Laboratory data

Experiment gives Cu (grain boundary) a grain-boundary energy of 0.6 J/m². Experiments find that Al (coherent twin boundary, 723 K) has a grain-boundary energy of 0.07 J/m². Experiments find that W (random high-angle boundary, 2273 K) has a grain-boundary energy of 1.08 J/m². Experiments find that Cu (general grain boundary) has a grain-boundary energy of 0.625 J/m². Experiments find that Cu (high-angle simple tilt boundary, about 45 deg, approximate, 1338 K) has a grain-boundary energy of 0.6 J/m². Experiment gives Ni a grain-boundary energy of 0.866 J/m². Experiments find that Cu (general grain boundary, 1223 K) has a grain-boundary energy of 0.625 J/m². Experiments find that Ag (polycrystal, nonspecial (random) boundaries, 1173 K) has a grain-boundary energy of 0.4 J/m². Experiments find that ZrO2 (average boundary, 2123 K) has a grain-boundary energy of 0.265 J/m². Experiments find that Cu (Fm-3m, fcc, general high-angle boundary) has a grain-boundary energy of 0.623 J/m². Experiments find that Al (polycrystal, nonspecial (random) boundaries) has a grain-boundary energy of 0.38 J/m². Experiment gives ZrO2 (average boundary, from groove angles, 1173 K) a grain-boundary energy of 0.51 J/m². Experiment gives Cu (strongly disoriented (high-angle) boundaries, 1123 K) a grain-boundary energy of 0.59 J/m². Experiments find that Nb (polycrystal, high-angle, 2523 K) has a grain-boundary energy of 0.76 J/m². Experiment gives Cu (coherent twin boundary) a grain-boundary energy of 0.025 J/m². Experiment gives Fe (Fm-3m, fcc) a grain-boundary energy of 0.79 J/m².